Values from experiment

Au by measurement -> Young's modulus 76.53 GPa
B4C (hexagonal) by measurement -> Young's modulus 385 GPa
ZrH1.66 (face-centred cubic) by measurement -> Young's modulus 132 GPa
ZnO (298 K) by measurement -> Young's modulus 123.6 GPa
Cu (oxygen-free, UNS C10100) by measurement -> Young's modulus 115 GPa
Ge (Fd-3m, (111) face, diamond structure) by measurement -> Young's modulus 138 GPa
Be (P63/mmc, hcp (A3), 298 K) by measurement -> Young's modulus 286.35 GPa
C (graphite, approximate value, along a) by measurement -> Young's modulus 1000 GPa
PbTe (along [111], 300 K) by measurement -> Young's modulus 35.6 GPa
WC (hexagonal) by measurement -> Young's modulus 707 GPa
SiO2 (quartz, along c) by measurement -> Young's modulus 100 GPa
SiC (whisker) by measurement -> Young's modulus 490 GPa